[experimental] Pb (heat of sublimation at room temperature, 298 K): cohesive energy = 47.5 kcal/mol
[experimental] CuCl2 (298 K): cohesive energy = 192.4 kcal/mol
[experimental] Al (enthalpy of atomisation): cohesive energy = 73 kcal/mol
[experimental] Pt (sublimation energy): cohesive energy = 127 kcal/mol
[experimental] K (enthalpy of atomisation at 298 K, 298 K): cohesive energy = 21.33 kcal/mol
[experimental] Hg (solid): cohesive energy = 15 kcal/mol
[experimental] Na (Im-3m, bcc, enthalpy of atomization, 298 K): cohesive energy = 25.8 kcal/mol
[experimental] K2O (atomization energy per formula unit): cohesive energy = 189.2 kcal/mol